Values from experiment

LiTaO3 (constant electric field, 298 K) was studied experimentally, and its elastic constant C33 equals 275 GPa.
Ag3AsS3 (R3c, proustite, effective constant from density times velocity squared along [0001]) was studied experimentally, and its elastic constant C33 equals 35.8 GPa.